Experimental results

composition	standard entropy (measured) [J/(mol K)]
PbI2	176.98
S (α rhombic, 298 K)	31.8
NiCl2 (298 K)	97.6
GeI2 (298 K)	134.09
Fe2O3 (R-3c, hematite, internally consistent dataset, optimised value, 298 K)	87.4
Yb (298 K)	60
SrZrO3 (298 K)	115.06
Ag (native silver, 298 K)	42.55
TiN	30.13
AlBr3 (monoclinic, 298.15 K)	180
CaBi2O4 (298.15 K)	188.5
MnS (298 K)	78.17
CrF3 (R-3c, 298 K)	93.88
KAlSi3O8 (K-feldspar, 298 K)	213.93
KHF2 (tetragonal, 298 K)	104.2
Dy14W4O33 (298 K)	1423
InI (orthorhombic)	124
CrBr3 (298 K)	160
Ho2O3 (298 K)	158.16
NaAl2(AlSi3O10)(OH)2 (paragonite, 298.15 K)	277.82
Na2SO4 (α, 298 K)	149.6
CdSiP2	122.2
ZnCO3 (298 K)	82
ZnSO4(H2O)1 (monoclinic, 298 K)	146
Ti (298 K)	30.31
MnO (298.15 K)	59.71
ZnSnAs2	163.7
BeO (298 K)	13.8
CaSO4 (Cmcm, anhydrite, 298 K)	106.7
LiH (298 K)	20.01
SnO2 (P42/mnm, cassiterite, 298 K)	49.04
TaCl4 (298 K)	192.6